BaCO3 (at 589.6 nm, orthorhombic, greatest principal value) was studied experimentally, and its refractive index equals 1.7. CaF2 (Fm-3m, at 656.18 nm, fluorite, in air) was studied experimentally, and its refractive index equals 1.4. As measured, TeO2 (P41212, at 510.6 nm, paratellurite, along c) is found to have a refractive index of 2.5. As measured, Mn7(AsO4)2(OH)8 (P21/c, at 589 nm, allactite, middle principal value) is found to have a refractive index of 1.8. As measured, CdS (F-43m, zincblende) is found to have a refractive index of 2.5. CaMn2(BeSiO4)3 (at 589 nm, trimerite, least principal value) was studied experimentally, and its refractive index equals 1.7. As measured, BaTiO3 (perovskite, tetragonal 4mm, in the basal plane) is found to have a refractive index of 2.5. Mg3Si4O10(OH)2 (powder, talc, typical pigment, single average value) was studied experimentally, and its refractive index equals 1.6. Ir (at 193.7 nm) was studied experimentally, and its refractive index equals 0.94. CaGe2Ga2O8 (at 589 nm, middle principal value) was studied experimentally, and its refractive index equals 1.7. As measured, Ca5Si6O16(OH)2 (at 589 nm, 9 Å tobermorite (riversideite), orthorhombic, middle principal value) is found to have a refractive index of 1.6. SrTiO3 (at 1529.5 nm, 299 K) was studied experimentally, and its refractive index equals 2.3. As measured, CoCl2(H2O)2 is found to have a refractive index of 1.6. RbSc(SO4)2 (at 589 nm, greatest principal value) was studied experimentally, and its refractive index equals 1.6. BaCa4Si16O36(OH)2(H2O)10 (at 589 nm, macdonaldite) was studied experimentally, and its refractive index equals 1.5. As measured, Cs2CoCl4 (middle principal value) is found to have a refractive index of 1.6.